Laboratory data

Cu0.6Ni0.1Zn0.3 (for Zn, 1073 to 1173 K) by measurement -> activation energy of diffusion 34 kcal/mol
U (Im-3m, γ, for Cr) by measurement -> activation energy of diffusion 24.5 kcal/mol
Ag (for Sb) by measurement -> activation energy of diffusion 38.2 kcal/mol
C (graphite, natural crystals, for C, 2273 to 2473 K) by measurement -> activation energy of diffusion 163 kcal/mol
Fe0.85S (P63/mmc, NiAs type, for Fe, in the basal plane, 623 to 970 K) by measurement -> activation energy of diffusion 22.4 kcal/mol
Ni0.567Co0.433 (for Co, 1436 to 1666 K) by measurement -> activation energy of diffusion 62.6 kcal/mol
Ag0.972Cu0.028 (for Ag, 963 to 1053 K) by measurement -> activation energy of diffusion 40.6 kcal/mol
SiO2 (amorphous, fused silica, water diffusion with reaction to SiOH, effective diffusion coefficient, for H2O) by measurement -> activation energy of diffusion 18 kcal/mol